Values from experiment

Measurements on BaTiO3 (film, pseudocubic perovskite, pseudocubic, film on r-sapphire) yield a unit cell of a = 3.999 Å. Measurements on RbPbPS4 (orthorhombic, below the 182-184 K transition, different axis setting, 153 K) yield a unit cell of a = 6.399 Å, b = 6.69 Å, c = 17.297 Å. By experiment, one obtains for OsSbSe (arsenopyrite type, 298 K) a unit cell of b = 6.34 Å. Measurements on PrRu4P12 (Im-3, skutterudite) yield a unit cell of a = 8.049 Å. By experiment, one obtains for UNF (P4/n) a unit cell of a = 3.951 Å, c = 5.724 Å. Measurements on Fe4As5O13 (schneiderhöhnite) yield a unit cell of a = 8.924 Å, b = 10.016 Å, c = 9.103 Å. Measurements on Na3ScSi2O7 (Pbnm setting) yield a unit cell of a = 5.354 Å, b = 9.347 Å, c = 13.089 Å. By experiment, one obtains for NiO (film, oxide layer on Ni-Cr alloy) a unit cell of a = 4.18 Å.